formula & method & thermal conductivity [W/(m K)] \\
\hline
Si (diamond) & experiment & 138 \\
B (400 K) & experiment & 16.8 \\
Ni (294 K) & experiment & 93.3 \\
Ni (highest-purity specimen, 600 K) & experiment & 66 \\
FeSi (along [210], 293 K) & experiment & 9.79 \\
Ba4In8Sb16 (polycrystal, ingot sample, total, approximate, 298 K) & experiment & 1.7 \\
FeO (wustite, 296 K) & experiment & 10 \\
MgAl2O4 (Fd-3m, ceramic, spinel, 7.7% porosity, 500 K) & experiment & 13 \\